Experimental results

Q: What optical gap has been measured for Cu2O (approximate one-photon absorption edge, 298 K)?
A: 2.1 eV.

Q: What optical gap has been measured for Sb2Se3 (film, stoichiometric film deposited at 500 C substrate temperature, transmission and reflection spectra)?
A: 1.16 eV.

Task: give the experimental result for Sm2Ti2O7 (Fd-3m, powder, pyrochlore, direct, UV-visible absorption Tauc plot, 298 K).
Answer: optical gap 3.8 eV

Task: give the experimental result for BaTiO3 (film).
Answer: optical gap 3.46 eV

Q: What optical gap has been measured for CsZnYSe3 ((001) face, orthorhombic)?
A: 2.29 eV.

Q: What optical gap has been measured for TiO2 (I41/amd, film, anatase, direct Tauc plot, deposited at 300 °C on glass, annealed at 500 °C, Tauc plot)?
A: 3.35 eV.

Q: What optical gap has been measured for ZnS (film, Tauc plot)?
A: 3.6 eV.

Q: What optical gap has been measured for Fe2TiO5 (powder, heat treated at 1300 C, UV-Vis absorption cut-off)?
A: 1.77 eV.

Q: What optical gap has been measured for WS2 (monolayer, A-exciton energy)?
A: 2.0 eV.

Task: give the experimental result for GaTe (absorption threshold, below exciton peak, optical absorption, 4.2 K).
Answer: optical gap 1.77 eV

Q: What optical gap has been measured for TiO2 (I41/amd, film, anatase, sputtered at 0.65 mTorr O2, annealed in air, 88% packing density)?
A: 3.32 eV.

Task: give the experimental result for ZnO (film, as-grown PLD film, absorption edge, optical transmittance).
Answer: optical gap 3.2 eV

Task: give the experimental result for Al0.28W0.72O2.58 (amorphous, film, metal ratio given, oxygen content from full oxidation).
Answer: optical gap 3.48 eV

Q: What optical gap has been measured for Ge20Sn10Se70 (amorphous, film, Tauc plot)?
A: 1.66 eV.

Q: What optical gap has been measured for ZnO (P63mc, film, wurtzite, undoped, from maximum of dα/dE, spectroscopic ellipsometry)?
A: 3.32 eV.

Task: give the experimental result for CuInSe2 (film, sprayed polycrystalline film, high resistivity, optical transmission and reflection, 298 K).
Answer: optical gap 1.02 eV

Q: What optical gap has been measured for CaSiN2 (orthorhombic, approximate value, diffuse reflection spectrum)?
A: 4.16 eV.

Task: give the experimental result for CdS (approximate, 298 K).
Answer: optical gap 2.4 eV

Task: give the experimental result for Cu3AsS4 (orthorhombic, optical, 300 K).
Answer: optical gap 1.24 eV

Q: What optical gap has been measured for AgIn5S8 (Pt-loaded photocatalyst)?
A: 1.8 eV.

Task: give the experimental result for ZnO (film, wurtzite, Ga-doped (GZO), sputtered at room temperature on glass).
Answer: optical gap 3.61 eV

Q: What optical gap has been measured for ZnO (film, direct gap, optical absorption)?
A: 3.18 eV.

Q: What optical gap has been measured for In2O3 (film, 4e+19 carriers per cm³, oxygen-deficient InxOy, sprayed, degenerate n-type)?
A: 3.5 eV.

Q: What optical gap has been measured for C (amorphous, film, diamond-like carbon, KrF laser-sputtered from graphite, low-absorption film)?
A: 1.7 eV.

Task: give the experimental result for InSb (approximate one-photon absorption edge, 77 K).
Answer: optical gap 0.23 eV

Task: give the experimental result for La(OH)SO4 (P21/c, powder, direct-gap Tauc exponent, UV-vis absorption).
Answer: optical gap 5.18 eV

Q: What optical gap has been measured for CdTe (film, cubic, GCT post-growth treated, 100 ppm I in bath, optical absorption, 298 K)?
A: 1.45 eV.

Q: What optical gap has been measured for Ga2O3 (β, absorption edge, E parallel to b, polarized optical absorption, along b)?
A: 4.9 eV.

Q: What optical gap has been measured for KCl (band gap or two-photon absorption threshold)?
A: 8.5 eV.

Task: give the experimental result for WO3 (amorphous, film, as-deposited CVD film, porous, spectroscopic ellipsometry).
Answer: optical gap 3.11 eV

Q: What optical gap has been measured for In1.9Co0.1O3 (film, direct, 5 at% Co target, grown on quartz at 400 C in 2.5e-4 mbar O2, Tauc plot)?
A: 3.69 eV.

Q: What optical gap has been measured for GaP?
A: 2.26 eV.